Experimental results

As measured, Cu0.58Ni0.42 (273 K) is found to have a heat capacity of 25.7 J/(mol K).
ErCl3 (298 K) was studied experimentally, and its heat capacity equals 100 J/(mol K).
Fe3Si (298 K) was studied experimentally, and its heat capacity equals 98.4 J/(mol K).
CdS (300 K) was studied experimentally, and its heat capacity equals 47.6 J/(mol K).
Ta (298 K) was studied experimentally, and its heat capacity equals 25.4 J/(mol K).
As measured, Ba2TiO4 (298.42 K) is found to have a heat capacity of 149.2 J/(mol K).
Ca(OH)2 (273 K) was studied experimentally, and its heat capacity equals 84.05 J/(mol K).
As measured, Si (Fd-3m, diamond, mean over range, 283 to 373 K) is found to have a heat capacity of 20.85 J/(mol K).
Au was studied experimentally, and its heat capacity equals 26 J/(mol K).
KBr (Fm-3m, NaCl structure, zero-pressure intercept of linear fit, 298 K) was studied experimentally, and its heat capacity equals 50.4 J/(mol K).
As measured, CsI (298 K) is found to have a heat capacity of 51.55 J/(mol K).
As measured, Si3N4 (α, nominally alpha, samples probably alpha-beta mixtures, 298 K) is found to have a heat capacity of 99.5 J/(mol K).